As measured, HAuBr4(H2O)5 (298 K) is found to have a formation enthalpy of -1668 kJ/mol. BaSO4 (barite, 298 K) was studied experimentally, and its formation enthalpy equals -1473 kJ/mol. Na2SO4(H2O)10 (mirabilite) was studied experimentally, and its formation enthalpy equals -4322 kJ/mol. As measured, ZnCl2 (298 K) is found to have a formation enthalpy of -415.89 kJ/mol. As measured, Ag3TlSe2 (298 K) is found to have a formation enthalpy of -116.8 kJ/mol. As measured, PuO2 (298 K) is found to have a formation enthalpy of -1050 kJ/mol. CrF2 (P21/c, 298 K) was studied experimentally, and its formation enthalpy equals -778.2 kJ/mol. As measured, MgSO4(H2O)7 (orthorhombic, 298 K) is found to have a formation enthalpy of -3388 kJ/mol.